- CaZrSi3O9(H2O)2 (calcium catapleiite): unit cell (measured) a = 7.32 Å, c = 10.15 Å
- PbBi2Te2S2 (aleksite, trigonal): unit cell (measured) a = 4.24 Å
- LuB12 (Fm-3m, UB12 type): unit cell (measured) a = 7.46 Å
- Ni4W (tI10): unit cell (measured) a = 5.73 Å
- Pb3(CO3)2(OH)2 (hydrocerussite): unit cell (measured) a = 9.11 Å
- CdNd4(SiO4)3O (P63/m, fluorapatite type): unit cell (measured) a = 9.56 Å, c = 7.08 Å
- Cu0.5Mg0.5Cd0.6Zn0.4TiO4 (Fd-3m, powder, spinel): unit cell (measured) a = 8.61 Å
- Yb3Al5O12 (Ia-3d, garnet): unit cell (measured) a = 11.94 Å
- Sr2CeO4 (film, orthorhombic, epitaxial on (100) YSZ): unit cell (measured) a = 6.12 Å, c = 3.6 Å
- BaAl3(AsO4)(AsO3OH)(OH)6 (arsenogorceixite): unit cell (measured) a = 7.1 Å, c = 17.39 Å
- Ni(OH)2 (P-3m1, brucite type): unit cell (measured) c = 4.6 Å
- Pr2Fe17C2.5 (R-3m, Th2Zn17 type, C content approximate, 298 K): unit cell (measured) a = 8.8 Å, c = 12.59 Å